{"formula": "SiC (CVD)", "source": "measured", "Vickers hardness [GPa]": 27}